{"formula": "C60 (orthorhombic polymer)", "source": "experimental", "bulk modulus [GPa]": 33}
{"formula": "TlBr (from single-crystal elastic constants, 700 K)", "source": "experimental", "bulk modulus [GPa]": 15}
{"formula": "Cd (zero-temperature value, 0 K)", "source": "experimental", "bulk modulus [GPa]": 52}
{"formula": "NaF", "source": "experimental", "bulk modulus [GPa]": 48}
{"formula": "Bi (polycrystal)", "source": "experimental", "bulk modulus [GPa]": 31}
{"formula": "Ba (isothermal)", "source": "experimental", "bulk modulus [GPa]": 9.4}
{"formula": "CdS", "source": "experimental", "bulk modulus [GPa]": 64}
{"formula": "Al2O3 (isothermal)", "source": "experimental", "bulk modulus [GPa]": 250}
{"formula": "SiO2 (β, adiabatic)", "source": "experimental", "bulk modulus [GPa]": 56}
{"formula": "Al2O3 (R-3c, corundum, isothermal, 1800 K)", "source": "experimental", "bulk modulus [GPa]": 205}
{"formula": "Li", "source": "experimental", "bulk modulus [GPa]": 13}
{"formula": "CaMgSi2O6 (clinopyroxene, adiabatic, 298 K)", "source": "experimental", "bulk modulus [GPa]": 113}
{"formula": "HgSe (F-43m, zincblende, low-temperature limit)", "source": "experimental", "bulk modulus [GPa]": 57}
{"formula": "IrTe2", "source": "experimental", "bulk modulus [GPa]": 132}
{"formula": "B (isothermal)", "source": "experimental", "bulk modulus [GPa]": 178}
{"formula": "MgF2 (P42/mnm, rutile, adiabatic, Hill average from single-crystal constants, 293 K)", "source": "experimental", "bulk modulus [GPa]": 102}